Values from experiment

Experiments find that Ta (4s, for Ta) has a core-level binding energy of 563.4 eV. Experiments find that LiCl (1s, for Li) has a core-level binding energy of 57.4 eV. Experiments find that MnO2 (2p3/2, C 1s at 284.8 eV, for Mn) has a core-level binding energy of 642.2 eV. Experiments find that LaBa0.5Sr0.5Co2O5 (A-site ordered double perovskite, tetragonal, O 1s, lattice oxygen, for O) has a core-level binding energy of 528.8 eV.